Values from experiment

Experiments find that Si (nitrogen-related deep level, exact centre not established, for N) has a defect level below the conduction band of 0.28 eV.
Experiment gives CdS (donor, for Ga) a defect level below the conduction band of 0.03 eV.
Experiment gives Si (donor, singly ionized S center, for S) a defect level below the conduction band of 0.37 eV.
Experiment gives C (Fd-3m, diamond, donor, isolated substitutional nitrogen, for N) a defect level below the conduction band of 1.7 eV.